[experimental] FeSi (cubic, approximate, below 100 K; gap closes at higher temperature): band gap = 0.06 eV
[experimental] ZnS (direct, bulk): band gap = 3.66 eV
[experimental] In0.68Ga0.32As (film): band gap = 0.6 eV
[experimental] K1.46Sn3.09Bi7.45Se15 (monoclinic, approximate): band gap = 0.39 eV